Reported measurements

## SiC (BeO doped)
Experimental results
thermal conductivity: 270 W/(m K)

## Mg (473 K)
Experimental results
thermal conductivity: 167 W/(m K)

## SiC (1500 K)
Experimental results
thermal conductivity: 30 W/(m K)

## C (amorphous, 600 K)
Experimental results
thermal conductivity: 2.19 W/(m K)

## CuO (300 K)
Experimental results
thermal conductivity: 17.65 W/(m K)

## Ag6In4.4Sb61Te28.6 (film, crystalline phase)
Experimental results
thermal conductivity: 1.7 W/(m K)

## CoSb3 (skutterudite, lattice part, 300 K)
Experimental results
thermal conductivity: 9 W/(m K)

## Fe
Experimental results
thermal conductivity: 70.9 W/(m K)

## Bi2Te2.7Se0.3 (polycrystal, spark plasma sintered, 100 nm grains, 298 K)
Experimental results
thermal conductivity: 0.6 W/(m K)

## ThB6 (293 K)
Experimental results
thermal conductivity: 44.8 W/(m K)

## B (300 K)
Experimental results
thermal conductivity: 27.7 W/(m K)

## ZrSiO4 (zircon, 293 K)
Experimental results
thermal conductivity: 5.7 W/(m K)